GeS₂ has a 3.4 eV bandgap.

Na₈Pb₂(Ge₂S₆)₂ is characterized by a bandgap of 2.43 eV.